Reported measurements

Na2TiOSi4O10 (I4/m, narsarsukite) was studied experimentally, and its unit cell equals a = 10.727 Å, c = 7.948 Å.
As measured, Rb2Np(SeO3)2(HSeO3)2(H2O) (P4/mnc) is found to have a unit cell of a = 12.83 Å, c = 10.25 Å.